compound & method & density [g/cm³] \\
\hline
Sm2(SO4)3(H2O)8 (X-ray density) & experiment & 2.94 \\
Ag2Te (Ag2Te I (cubic), 1098 K) & experiment & 7.702 \\
(PbSO4)2H10Ca7Si6O24 (roeblingite) & experiment & 3.43 \\
Sc(NO3)3(H2O)2 & experiment & 2.25 \\
GaAs (cubic, 300 K) & experiment & 5.318 \\
NiSe2 (Pnnm, marcasite, from X-ray cell) & experiment & 6.73 \\
Ti (293 K) & experiment & 4.504 \\
Pr (hexagonal, 293 K) & experiment & 6.77 \\
P (black phosphorus, 293 K) & experiment & 2.691 \\
TiC (Fm-3m, NaCl type, X-ray density) & experiment & 4.938 \\
Zr (P63/mmc, α) & experiment & 6.501 \\
Na2Pt(CN)4(H2O)3 & experiment & 2.633 \\